Laboratory data

- Fe65Al35 (Pm-3m, B2, magnetic ordering temperature, order type ambiguous): Curie temperature (experimental) 340 K
- Co (β): Curie temperature (experimental) 1390 K
- Nd3Co8Ni5B2: Curie temperature (experimental) 420 K
- UPdSb (P63/mmc, CaIn2 type): Curie temperature (experimental) 65 K
- Gd2Fe14B: Curie temperature (experimental) 670 K
- AgVP2Se6 (powder): Curie temperature (experimental) 29 K
- Co0.52Ga0.48 (quenched sample): Curie temperature (experimental) 5 K
- Fe2F5(H2O)2 (ferrimagnetic ordering temperature): Curie temperature (experimental) 48 K
- Fe2CrAl (B2 type, disordered): Curie temperature (experimental) 348 K
- Er3Fe5O12: Curie temperature (experimental) 556 K
- ZrMn2Zn20 (Fd-3m, approximate): Curie temperature (experimental) 20 K
- Er3Fe5O12 (Ia-3d, garnet, ferrimagnetic ordering, listed as Neel temperature): Curie temperature (experimental) 556 K